Values from experiment

Measurements on Pr0.16Gd0.84TiNbO6 (ceramic, microwave frequency) yield a static permittivity of 31.1.